Measured properties

Q: What refractive index has been measured for Zn3(PO4)2(H2O)4 (P-1, at 589 nm, parahopeite, greatest principal value)?
A: 1.637.

Task: give the experimental result for MgAl2O4 (Fd-3m, at 589 nm, spinel, natural gem).
Answer: refractive index 1.717

Task: give the experimental result for K3FeF6 (at 589 nm).
Answer: refractive index 1.416

Q: What refractive index has been measured for PbCO3 (Pnma, at 512.9 nm, cerussite, middle principal value)?
A: 2.0918.

Task: give the experimental result for CaCl2(H2O)6 (P-31m, at 589 nm, trigonal, along c).
Answer: refractive index 1.4949

Q: What refractive index has been measured for Tb3Ga5O12 (at 500 nm, 300 K)?
A: 1.989.

Q: What refractive index has been measured for Na2SiO3(H2O)6 (at 589 nm, greatest principal value)?
A: 1.485.

Task: give the experimental result for NaH2PO4(H2O)2 (at 589 nm, orthorhombic).
Answer: refractive index 1.4629